Measured properties

composition & method & linear thermal expansion coefficient [10⁻⁶/K] \\
\hline
Ce0.1Zr0.9O2 (powder, tetragonal, along c, 573 K) & experiment & 13.1 \\
Zn (300 K) & experiment & 30.3 \\